[experimental] BaTiO3 (ceramic, hydrothermal powder, sintered at 1200 C): ferroelectric Curie temperature = 125 °C
[experimental] K0.48Na0.52NbO3 (approximate): ferroelectric Curie temperature = 410 °C
[experimental] Ni3B7O13I (boracite): ferroelectric Curie temperature = -209 °C
[experimental] PbNb2O6 (ceramic): ferroelectric Curie temperature = 570 °C